Laboratory data

HgBa2Ca2Cu3O8 (P4/mmm, Hg-1223, with excess oxygen delta) was studied experimentally, and its superconducting temperature equals 134 K.
BaBi0.25Pb0.75O3 (optimum Pb concentration) was studied experimentally, and its superconducting temperature equals 13 K.
In (face-centered tetragonal) was studied experimentally, and its superconducting temperature equals 3.41 K.
As measured, Mo2N (cubic fcc) is found to have a superconducting temperature of 5 K.
Pd2HfAl (Fm-3m, polycrystal, L2_1 Heusler, onset) was studied experimentally, and its superconducting temperature equals 3.4 K.
SnTaS2 was studied experimentally, and its superconducting temperature equals 2.95 K.
As measured, In (zero magnetic field) is found to have a superconducting temperature of 3.408 K.
As measured, Pb (fcc) is found to have a superconducting temperature of 7.26 K.
As measured, Ba0.6K0.4Fe2As2 (optimally hole-doped) is found to have a superconducting temperature of 37 K.
As measured, Nb3Sn (Pm-3n, A15, maximum value for bulk samples) is found to have a superconducting temperature of 18 K.
As measured, Nb76Sn2.4Al19.2Ge2.4 (Pm-3n, Cr3Si type) is found to have a superconducting temperature of 16 K.
CoHf2 (Fe3W3 type) was studied experimentally, and its superconducting temperature equals 0.56 K.
NpPd5Al2 (I4/mmm, ZrNi2Al5 type) was studied experimentally, and its superconducting temperature equals 4.9 K.
As measured, YBa2Cu3O6.7 is found to have a superconducting temperature of 70 K.
PbBaSrY0.7Ca0.3Cu3O7.02 (polycrystal, Pb2212, tetragonal, quenched into liquid N2) was studied experimentally, and its superconducting temperature equals 55 K.
As measured, Ti0.5Zr0.5 (P63/mmc, α (equilibrium hcp), well annealed) is found to have a superconducting temperature of 1.23 K.
As measured, Nb0.6Mo0.4 (bcc) is found to have a superconducting temperature of 0.5 K.
Sr4Sc2O6Fe2P2 (42622 type, maximum Tc) was studied experimentally, and its superconducting temperature equals 17 K.
As measured, Cr0.6Ir0.4 is found to have a superconducting temperature of 0.4 K.
K3C60 (fullerene) was studied experimentally, and its superconducting temperature equals 19.7 K.
As measured, La1.89Ce0.11CuO4 (film, film directly on MgO, poor film quality) is found to have a superconducting temperature of 15 K.
As measured, GdBa2Cu3O7 (RE-123, oxygen-deficient by unstated delta) is found to have a superconducting temperature of 94 K.
As measured, Be (approximate, crystalline) is found to have a superconducting temperature of 0.03 K.
YBa2Cu3O7 (film, sputtered on Y2BaCuO5, oxygen annealed at 900 C) was studied experimentally, and its superconducting temperature equals 93 K.